Reported measurements

Er (293 K) by measurement -> linear thermal expansion coefficient 9.5 10⁻⁶/K
Al(PO3)3 (amorphous, glass, below glass transition, heated at 5 K/min) by measurement -> linear thermal expansion coefficient 6 10⁻⁶/K
La0.7Ca0.3Cr0.97O3 (oxygen content 3-delta, 298 to 1273 K) by measurement -> linear thermal expansion coefficient 10.2 10⁻⁶/K
CrO2 (along a) by measurement -> linear thermal expansion coefficient 18.7 10⁻⁶/K